formula, source, optical gap [eV]
LiF (band gap or two-photon absorption threshold), experimental, 13.0
"SnO2 (P42/mnm, film, rutile, direct, doped with 3 wt% Sb, reflectance Tauc plot)", experimental, 3.56
"K0.5Bi0.5TiO3 (ceramic, direct-gap Tauc plot, UV-visible Tauc plot)", experimental, 3.01
"Si0.9H0.1 (amorphous, film, a-Si:H with about 10% H, plasma-deposited at 270 C, Tauc extrapolation, reflection and transmission, 298 K)", experimental, 1.65
"CdS (film, hexagonal, chemical bath film under 50 nm Cu layer, not heat treated, transmittance derivative)", experimental, 2.64
"TiO2 (Pbca, brookite, approximate)", experimental, 3.3
"CdO (mostly optical values, may exceed electronic gap)", experimental, 2.1
"TiO2 (I41/amd, film, anatase, sputtered, annealed in air, 84% packing density, 12% <001> orientation, optical transmittance)", experimental, 3.29
"Cu3BiS3 (film, direct allowed, chemically deposited, as-deposited, poorly crystalline, Tauc plot)", experimental, 1.79
"ZnO (P63mc, film, wurtzite, sol-gel, solution 1, preheated 250 C, not annealed, optical transmittance)", experimental, 3.52
"CdS (film, In-coated film annealed in air at 450 C, In diffused in, optical absorption derivative)", experimental, 2.47
"Na0.46Bi0.46Ba0.08TiO3 (ceramic, direct-gap Tauc extrapolation, UV-visible Tauc plot)", experimental, 3.11
"Fe2TiO5 (powder, heat-treated at 1100 °C for 2 h, UV-Vis absorption cut-off)", experimental, 1.71
"InN (P63mc, film, 3e+17 carriers per cm³, wurtzite, absorption edge, not corrected for band filling, optical transmission)", experimental, 0.65
"P (powder, red, Kubelka-Munk analysis, UV-vis diffuse reflectance, 298 K)", experimental, 1.54
"ZnTe (intrinsic absorption edge, 298 K)", experimental, 2.2
"VO2 (M1, insulating phase, below 340 K transition)", experimental, 0.6
"WSe2 (film, indirect, electrodeposited polycrystalline, optical absorption)", experimental, 1.0
"BiOI (powder, plate-like particles with exposed (001) facets, UV-vis diffuse reflectance)", experimental, 1.94
"SnO2 (film, direct, sprayed film, absorption edge plot)", experimental, 4.2
"As40Se60Ag1 (amorphous, photon energy where absorption coefficient is about 8 cm-1, optical transmission, 298 K)", experimental, 1.42
"InSb (F-43m, zincblende, direct, 300 K)", experimental, 0.18
"Be0.07Mg0.21Zn0.72O (P63mc, film, wurtzite)", experimental, 4.0
"Na0.48Bi0.48Ba0.04TiO3 (ceramic, direct-gap Tauc extrapolation, UV-visible Tauc plot)", experimental, 3.08